Si (electron trap, n-type, Mo in-diffused, for Mo) | measured | defect level below the conduction band 0.27 eV
Si ((-/2-), DLTS activation energy, for CuH complex) | measured | defect level below the conduction band 0.36 eV
Si (acceptor, V2O(=/-), alpha-irradiated n-type, annealed at 250 C, for divacancy-oxygen complex) | measured | defect level below the conduction band 0.238 eV
CdTe (cubic, Fe2+ d level, substitutional on cation site, for Fe) | measured | defect level below the conduction band 1.45 eV
InP (film, electron trap, n-type, MBE-grown, for P vacancy-Fe complex) | measured | defect level below the conduction band 0.43 eV
GaP (double donor, 0/+ level, PP4 centre seen in ESR, possibly paired with another defect, for P antisite) | measured | defect level below the conduction band 0.6 eV
GaAs (F-43m, zincblende, donor, for Si) | measured | defect level below the conduction band 0.00581 eV
Si (for Mn) | measured | defect level below the conduction band 0.43 eV
Si (double donor, neutral charge state, isolated substitutional, for Se) | measured | defect level below the conduction band 0.31 eV
Si (donor, ionisation energy, for Sb) | measured | defect level below the conduction band 0.039 eV
Ge (donor, for Bi, 4 to 20 K) | measured | defect level below the conduction band 0.012 eV
Si (acceptor, neutral/negative transition, off-centre substitutional O, for interstitial oxygen-vacancy pair) | measured | defect level below the conduction band 0.17 eV
GaP (acceptor, for V) | measured | defect level below the conduction band 0.58 eV
GaAs (0/+ level of off-centre O at As site (O-V_As, possibly with two As antisites), negative-U centre, for O) | measured | defect level below the conduction band 0.14 eV
SiC (R3m, 15R, donor, for N) | measured | defect level below the conduction band 0.112 eV
GaP (donor, approximate, for S) | measured | defect level below the conduction band 0.1 eV
Ge (donor, ionization energy, for P) | measured | defect level below the conduction band 0.012 eV
Ge (second acceptor level of triple acceptor, for Ag) | measured | defect level below the conduction band 0.28 eV
GaAs (donor, for Te) | measured | defect level below the conduction band 0.00589 eV
Si (for vacancy-oxygen pair) | measured | defect level below the conduction band 0.17 eV
ZnSe (donor, for Al) | measured | defect level below the conduction band 0.026 eV
GaP (isoelectronic trap, Zn on Ga site, O on P site, for Zn-O pair) | measured | defect level below the conduction band 0.3 eV
Si (double acceptor, second (singly to doubly negative) level, for Zn) | measured | defect level below the conduction band 0.55 eV
SiC (film, 6H, donor, cubic site, implanted epilayer, approximate, for P) | measured | defect level below the conduction band 0.11 eV